Measurements on NdTe3 (NdTe3 type) yield a unit cell of c = 4.35 Å.
Measurements on CsNb3O8 (R-3m, rhombohedral R-3m) yield a unit cell of a = 7.53 Å.
Measurements on RhSm (Pm-3m, CsCl type, 298 K) yield a unit cell of a = 3.47 Å.
Measurements on CO2 (Pa-3, cubic) yield a unit cell of a = 5.64 Å.
By experiment, one obtains for USb a unit cell of a = 6.21 Å.
Measurements on RhTe2 (Pa-3, pyrite, low form) yield a unit cell of a = 6.44 Å.
By experiment, one obtains for KNO3 (orthorhombic) a unit cell of a = 5.43 Å, b = 9.19 Å, c = 6.46 Å.
Measurements on PuI3 (PuBr3 type) yield a unit cell of a = 14.03 Å, b = 4.3 Å, c = 9.92 Å.
By experiment, one obtains for NaAu2 (Fd-3m, MgCu2 type) a unit cell of a = 7.81 Å.
By experiment, one obtains for Cu4Te3 (P4/nmm, defect Cu2Sb type) a unit cell of a = 3.98 Å, c = 6.12 Å.
By experiment, one obtains for AuSb2 (Pa-3, pyrite) a unit cell of a = 6.66 Å.
Measurements on HfC (Fm-3m, NaCl type) yield a unit cell of a = 4.64 Å.
Measurements on CuBr (F-43m, sphalerite, shock-synthesized, metastable contracted cell) yield a unit cell of a = 5.64 Å.
By experiment, one obtains for Pr3Co13B2 (P6/mmm, 298 K) a unit cell of c = 10.85 Å.
By experiment, one obtains for K11Cu32Sn12S48(H2O)4 (cubic) a unit cell of a = 18.06 Å.
By experiment, one obtains for Ti3Au (Pm-3n, A15) a unit cell of a = 5.1 Å.